| compound | Vickers hardness [kgf/mm²], experimental |
|---|---|
| Cu (film, electrodeposited) | 150 |